Experimental results

[measured] K6Te(MoO4)6(H2O)8 (at 589 nm, middle principal value): refractive index = 1.7
[measured] (UO2)3(AsO4)2(H2O)12 (at 589 nm, trögerite, biaxial sample, least principal value): refractive index = 1.6
[measured] (CaO)4(Al2O3)(H2O)13 (at 589 nm, β, along c): refractive index = 1.5
[measured] Na2Cu(CO3)2(H2O)3 (at 589 nm, chalconatrite, greatest principal value): refractive index = 1.6